Values from experiment

- CaCO3 (Pnma, aragonite, 298.15 K): heat capacity (measured) 81.3 J/(mol K)
- Zn (mean over 0 to 100 C, 273 to 373 K): heat capacity (measured) 25.2 J/(mol K)
- Ni (Fm-3m, fcc): heat capacity (measured) 27 J/(mol K)
- C (diamond, 300 K): heat capacity (measured) 6.22 J/(mol K)
- CsBr (Pm-3m): heat capacity (measured) 51.76 J/(mol K)
- Sn (298 K): heat capacity (measured) 26.99 J/(mol K)
- BaCO3 (298 K): heat capacity (measured) 85.35 J/(mol K)
- NaNO3 (R-3c, 298 K): heat capacity (measured) 93.1 J/(mol K)
- VC (Fm-3m, B1, 298 K): heat capacity (measured) 33.35 J/(mol K)
- P4S10 (P-1, 298 K): heat capacity (measured) 296 J/(mol K)
- Sn (historical 1819 data): heat capacity (measured) 25.5 J/(mol K)
- CaI2 (P-3m1, 298.15 K): heat capacity (measured) 77.2 J/(mol K)
- Be(OH)2 (beta): heat capacity (measured) 65.7 J/(mol K)
- Sb (293 K): heat capacity (measured) 25.7 J/(mol K)
- Al2O3(H2O)3 (α-Al2O3·3H2O, 298 K): heat capacity (measured) 186.3 J/(mol K)
- PbO2 (298.15 K): heat capacity (measured) 61 J/(mol K)